Reported measurements

By experiment, one obtains for Zn (atomisation enthalpy at 298 K, 298 K) a cohesive energy of 130.4 kJ/mol. Measurements on Tc (sublimation enthalpy at 298 K, 298 K) yield a cohesive energy of 678 kJ/mol. By experiment, one obtains for La (enthalpy of atomisation) a cohesive energy of 431 kJ/mol. By experiment, one obtains for Ca (sublimation enthalpy to atoms) a cohesive energy of 177.8 kJ/mol. Measurements on Sn (atomisation enthalpy at 298 K, from standard state, 298 K) yield a cohesive energy of 302.1 kJ/mol. Measurements on Ca3(PO4)2 (standard enthalpy of atomisation, 298 K) yield a cohesive energy of 7278 kJ/mol. Measurements on Er (0 K) yield a cohesive energy of 317 kJ/mol. Measurements on Rh (Fm-3m, fcc) yield a cohesive energy of 555.59 kJ/mol. Measurements on Cr (sublimation enthalpy at 298 K, 298 K) yield a cohesive energy of 397 kJ/mol. By experiment, one obtains for S (enthalpy of atomisation at 298.15 K, 298 K) a cohesive energy of 277.8 kJ/mol. By experiment, one obtains for Pt (ccp, heat of atomization at 298 K, 298 K) a cohesive energy of 566 kJ/mol. By experiment, one obtains for Mo (sublimation enthalpy at 298.15 K, 298 K) a cohesive energy of 659 kJ/mol. By experiment, one obtains for Er (enthalpy of sublimation) a cohesive energy of 317.2 kJ/mol. By experiment, one obtains for Ta (enthalpy of atomisation at 298 K, 298 K) a cohesive energy of 782 kJ/mol. By experiment, one obtains for Rh (standard enthalpy of atomisation, not 0 K) a cohesive energy of 556.9 kJ/mol. By experiment, one obtains for Ba (enthalpy of formation of gaseous atoms at 298 K, 298 K) a cohesive energy of 180 kJ/mol. Measurements on Rh (enthalpy of sublimation at 25 C, 298 K) yield a cohesive energy of 577 kJ/mol. Measurements on Si (sublimation enthalpy at 298 K, 298 K) yield a cohesive energy of 450 kJ/mol. Measurements on V (standard atomisation enthalpy) yield a cohesive energy of 515 kJ/mol. Measurements on Cs (energy of vaporisation to atoms, 298 K) yield a cohesive energy of 78.78 kJ/mol. By experiment, one obtains for CsF (atomization energy of the solid, per formula unit) a cohesive energy of 688 kJ/mol. By experiment, one obtains for Cd (standard enthalpy of atomisation) a cohesive energy of 111 kJ/mol. Measurements on Zn (enthalpy of atomisation at 298 K, 298 K) yield a cohesive energy of 125 kJ/mol. By experiment, one obtains for U (sublimation enthalpy at 298.15 K, 298.15 K) a cohesive energy of 533 kJ/mol. By experiment, one obtains for Dy (sublimation enthalpy) a cohesive energy of 290 kJ/mol. By experiment, one obtains for Eu (sublimation enthalpy at 25 C, 298 K) a cohesive energy of 175.3 kJ/mol. By experiment, one obtains for Tm (sublimation enthalpy to monatomic gas at 298 K, 298 K) a cohesive energy of 232.2 kJ/mol. Measurements on U (enthalpy of sublimation) yield a cohesive energy of 525 kJ/mol. By experiment, one obtains for Ne (solid, sublimation enthalpy) a cohesive energy of 1.9 kJ/mol. Measurements on Eu (bcc, sublimation enthalpy, 298 K) yield a cohesive energy of 175.8 kJ/mol. Measurements on Li (sublimation enthalpy) yield a cohesive energy of 155 kJ/mol. By experiment, one obtains for Pr (sublimation enthalpy to monatomic gas at 298 K, 298 K) a cohesive energy of 355.6 kJ/mol.